{"formula": "K0.49125Na0.49125Bi0.0175Nb0.9825Sc0.0175O3 (ceramic)", "source": "experimental", "piezoelectric coefficient d33 [pC/N]": 253}
{"formula": "K0.5Na0.5NbO3 (ceramic, hot-pressed, near full density)", "source": "experimental", "piezoelectric coefficient d33 [pC/N]": 160}
{"formula": "Bi0.4625Na0.4625Ba0.075TiO3 (ceramic, 001-textured 74%, Bi4Ti3O12 template)", "source": "experimental", "piezoelectric coefficient d33 [pC/N]": 202}
{"formula": "PbTiO3", "source": "experimental", "piezoelectric coefficient d33 [pC/N]": 117}
{"formula": "NaLiSO4", "source": "experimental", "piezoelectric coefficient d33 [pC/N]": 0.3}
{"formula": "ZnO (P63mc, wurtzite, bulk)", "source": "experimental", "piezoelectric coefficient d33 [pC/N]": 12.4}
{"formula": "Pb3ZnNb2O9 ([111]c poled, single-domain, along [111])", "source": "experimental", "piezoelectric coefficient d33 [pC/N]": 83}
{"formula": "Pb0.8Sn0.2Ti0.95Mn0.05O3 (ceramic, tetragonal perovskite)", "source": "experimental", "piezoelectric coefficient d33 [pC/N]": 21}
{"formula": "Bi0.5K0.5TiO3 (tetragonal)", "source": "experimental", "piezoelectric coefficient d33 [pC/N]": 69.8}
{"formula": "Ca0.9K0.05Ce0.05Bi2Nb2O9", "source": "experimental", "piezoelectric coefficient d33 [pC/N]": 16}
{"formula": "BaTiO3 (tetragonal (4mm))", "source": "experimental", "piezoelectric coefficient d33 [pC/N]": 85.6}
{"formula": "K0.5Na0.5NbO3 (ceramic, approximate, undoped, poled only by P-E loop measurement, 298 K)", "source": "experimental", "piezoelectric coefficient d33 [pC/N]": 100}